compound & method & linear thermal expansion coefficient [10⁻⁶/K] \\
\hline
U3Si2 (P4/mbm, tetragonal, 293 to 1223 K) & experiment & 14.58 \\
Os (powder, hexagonal, along c, 823 K) & experiment & 8.3 \\
GaAs (F-43m, zincblende, 300 K) & experiment & 5.75 \\
BaCe0.8Y0.2O3 (perovskite, oxygen-deficient (O3-delta), dry O2, from pseudo-cubic volume, 298 to 1273 K) & experiment & 10.5 \\
Be (fibre) & experiment & 11.5 \\
SiO2 (amorphous, wet fused silica (Type III), 243 to 343 K) & experiment & 0.54 \\
Na2Si2O5 (amorphous) & experiment & 16 \\
LiSrAlF6 (Cr-doped laser crystal, in the basal plane) & experiment & 19 \\
Al (293 to 373 K) & experiment & 24.6 \\
U (α, along a, 298 to 598 K) & experiment & 26.5 \\
Ti (hexagonal) & experiment & 8.2 \\
Nb0.911U0.089 (well-annealed alloy, 80Nb-20U by weight, provisional values, 1200 K) & experiment & 9.7 \\
Mg (273 to 873 K) & experiment & 29.3 \\
KGd(WO4)2 (monoclinic, reported values vary considerably, along c) & experiment & 8.5 \\
Al2O3 (sapphire, along 56 deg to c, 293 to 1973 K) & experiment & 9.35 \\
ZnS (hexagonal, 300 K) & experiment & 6.2 \\
Zn (mean up to 100 C) & experiment & 26.28 \\
ThC0.76 (above superstructure formation at 750-800 C, 1073 K) & experiment & 18.4 \\
ZrB2 (hexagonal) & experiment & 6.83 \\
Mg2Al4Si5O18 (cordierite, mean) & experiment & 1.7 \\
Al(OH)3 (hydrargillite, principal expansion coefficient, inclined to layers, along principal axis 1) & experiment & 38 \\
B4C (R-3m, rhombohedral, 301 to 2043 K) & experiment & 5.71 \\
Sn (α, 220 K) & experiment & 5.21 \\
Mg (293 K) & experiment & 25.1 \\